Experimental results

As measured, RbCl (4s1/2, for Rb) is found to have a core-level binding energy of 30.3 eV.
SiC (6H, Si 2p, under epitaxial graphene, for Si) was studied experimentally, and its core-level binding energy equals 100.6 eV.
As measured, Ir (4s, for Ir) is found to have a core-level binding energy of 691.1 eV.
Sr (4s1/2, for Sr) was studied experimentally, and its core-level binding energy equals 38 eV.
Fe (Fe 2p3/2, for Fe) was studied experimentally, and its core-level binding energy equals 706.9 eV.
GdF3 (3d5/2, relative to vacuum level, for Gd) was studied experimentally, and its core-level binding energy equals 1196.6 eV.
K (L2, for K) was studied experimentally, and its core-level binding energy equals 297 eV.
As measured, Tl (3p3/2, for Tl) is found to have a core-level binding energy of 2957 eV.